Experimental results

[lab-measured] PbSiO3 (crystalline): density = 6.5 g/cm³